Experimental results

Researchers measured Fe3O4 (against metallic Fe; Fe2+,3+ B site, for Fe, 298 K) and found that its isomer shift is 0.65 mm/s. When Fe2GeS4 (olivine, relative to stainless steel, octahedral Fe2+, includes second-order Doppler shift, for Fe) is measured, the isomer shift is 0.98 mm/s. When SnBr4 (relative to SnO2, for Sn) is measured, the isomer shift is 1.15 mm/s. Researchers measured Dy1.13Fe4B4 (relative to 160Gd0.5 162Dy0.5F3 source, for Dy, 4.2 K) and found that its isomer shift is 1.9 mm/s. When Ba0.4La0.6CoO3 (relative to Fe metal; high-energy line, high-spin trivalent site, for Fe, 407 K) is measured, the isomer shift is 0.34 mm/s. Researchers measured AuCl (relative to Au in Pt, for Au, 4.2 K) and found that its isomer shift is -1.42 mm/s. When Mg0.9Fe0.1SiO3 (garnet, relative to Fe; eightfold Fe2+; quenched from 18 GPa, 1800 C, for Fe, 298 K) is measured, the isomer shift is 1.26 mm/s. When ZnS (P63mc, wurtzite, relative to stainless steel; Fe2+ impurity in ZnS, for Fe, 300 K) is measured, the isomer shift is 0.78 mm/s. Researchers measured Fe2Mo (hexagonal Laves, relative to alpha-Fe, one of two values, for Fe, 298 K) and found that its isomer shift is -0.22 mm/s. Researchers measured Cs2SO4 (relative to BaAl4, converted from 133Ba/CaF2 reference via CsCl, for Cs, 4.2 K) and found that its isomer shift is -0.311 mm/s. Researchers measured Fe (relative to sodium nitroprusside, for Fe, 295 K) and found that its isomer shift is 0.25 mm/s. Researchers measured LiFeCo3TeO8 (spinel, relative to 125Sb in Cu, for Te, 200 K) and found that its isomer shift is -1.23 mm/s. Researchers measured Mn0.9Fe0.1Te2 (Pa-3, powder, pyrite, vs metallic iron at room temperature, for Fe, 197 K) and found that its isomer shift is 0.85 mm/s. Researchers measured NpSb2 (237Np, against NpAl2, for Np, 4.2 K) and found that its isomer shift is 18 mm/s. When Gd (155Gd, against GdF3, for Gd) is measured, the isomer shift is -0.678 mm/s. Researchers measured Mg0.914Fe0.076Al1.999O4 (Fd-3m, spinel, vs room-temperature alpha-iron; tetrahedral Fe2+, major doublet; natural, unannealed, for Fe, 150 K) and found that its isomer shift is 0.92 mm/s. When HoFe4B4 (R1+eFe4B4 tetragonal (eta phase), relative to iron at room temperature; approximate formula, slight rare-earth excess, for Fe, 300 K) is measured, the isomer shift is 0.037 mm/s. Researchers measured Fe2TiO5 (powder, pseudobrookite, orthorhombic, against iron metal, 8f site, prepared at 800 °C for 20 h, for Fe, 298 K) and found that its isomer shift is 0.38 mm/s. Researchers measured Eu2O3 (cubic, relative to EuF3/SmF3; second of two listed values, for Eu) and found that its isomer shift is 1.02 mm/s. Researchers measured Fe3(PO4)2(H2O)8 (vivianite, against alpha-Fe; Fe(II) site with smaller quadrupole splitting, for Fe, 80 K) and found that its isomer shift is 1.3 mm/s. Researchers measured Mn0.98Fe0.02S2 (Pa-3, pyrite type, relative to bcc iron, high spin Fe(II), for Fe) and found that its isomer shift is 0.84 mm/s. Researchers measured Na2TeO3 (vs 125I/Cu source, for Te, 80 K) and found that its isomer shift is 0.42 mm/s. When EuCd2 (relative to EuF3/SmF3, 151Eu 21.6 keV, for Eu, 4.2 K) is measured, the isomer shift is -10 mm/s. When La0.7Sr0.3Mn0.98Fe0.02O3 (R-3c, polycrystal, rhombohedral R-3c, relative to bcc Fe at room temperature, doublet component, monoclinic phase also present, for Fe, 298 K) is measured, the isomer shift is 0.37 mm/s. Researchers measured Te (against Cu(Sb) source at 4.2 K, for Te, 4.2 K) and found that its isomer shift is 0.228 mm/s. Researchers measured Ru(NH3)6Cl2 (centre shift relative to Ru metal, for Ru, 4.2 K) and found that its isomer shift is -0.82 mm/s. When Ni21Sn2B6 (relative to β-Sn source, source also cooled, for Sn, 80 K) is measured, the isomer shift is -1.044 mm/s. When WO2 (against W metal at 10 K, 100.1 keV transition, for W, 10 K) is measured, the isomer shift is 0.028 mm/s. Researchers measured CaFe3Si2O8(OH) (ilvaite, relative to iron metal; Fe(II) on B site, for Fe, 610 K) and found that its isomer shift is 0.73 mm/s. When Cs2TeF4O (against I/Cu source, for Te, 80 K) is measured, the isomer shift is 0.71 mm/s. Researchers measured Ba0.1La0.9CoO3 (relative to Fe; high-spin Fe3+ line, 57Co-doped sample as source, for Fe, 300 K) and found that its isomer shift is 0.61 mm/s. Researchers measured Ba2FeO4 (relative to alpha-Fe, for Fe, 85 K) and found that its isomer shift is -0.15 mm/s.